compound, source, melting point [°C]
"KGd(WO4)2 (C2/c, monoclinic)", measured, 1075
Hf, measured, 2250
KHS (orthorhombic), measured, 455
"H2O (ice, at mean sea-level atmospheric pressure)", measured, 0
"UO2 (Fm-3m, fluorite)", measured, 2880
PtF4(BrF3)2, measured, 136
UB2, measured, 2385
"LiH (Fm-3m, rock-salt)", measured, 686.5
KBrO3 (trigonal), measured, 350
"Co (α, fcc)", measured, 1495
WF6, measured, 1.9
SiO2 (cristobalite), measured, 1735
Zn (IPTS-68 scale), measured, 419.58
"Na2CO3(H2O)10 (hydrate loses water, 10 to 1)", measured, 34
MoSi2 (C11 tetragonal), measured, 2050
MgSO4(H2O)7, measured, 49
Si2Cl6, measured, -1.2
SO2(NH2)2, measured, 91.5
CaBPO5 (incongruent), measured, 1025
K2PdCl4 (congruent), measured, 534
"GdTe (Fm-3m, NaCl type)", measured, 1825
MgTi2O5, measured, 1680
S (α (orthorhombic)), measured, 112.8
Fe3Sb2, measured, 1015